Values from experiment

composition	unit cell (lab-measured)
H3Pd5 (cF*)	a = 4.02 Å
Ti3Al (P63/mmc, Ni3Sn type)	a = 5.73 Å
Fe2SiO4 (Fd-3m, spinel, 658 K)	a = 8.26 Å
Ba0.5Ca0.1Sr0.4TiO3 (ceramic, cubic, 298 K)	a = 3.95 Å
Fe0.65Mn0.262Al0.075C0.01Cu0.003 (Fm-3m, polycrystal, fcc austenite, 298 K)	a = 3.64 Å
Li3NiMnCoO6 (R-3m, powder, α-NaFeO2 type)	a = 2.86 Å, c = 14.25 Å
Ca5(PO4)3(OH) (hydroxylapatite, natural mineral, minor F)	a = 9.42 Å, c = 6.87 Å
PbZrO3 (powder, orthorhombic perovskite, 298 K)	a = 5.88 Å, b = 11.77 Å, c = 8.22 Å
Mn2SnS4 (orthorhombic)	b = 10.47 Å
Pb22Sb26S61 (launayite)	a = 42.58 Å, b = 4.01 Å, c = 32.16 Å
Bi25FeO39 (powder, cubic, secondary phase, calcined at 860 C)	a = 10.12 Å
AcF3 (DO6, small cell, a smaller by sqrt(3))	a = 4.28 Å, c = 7.54 Å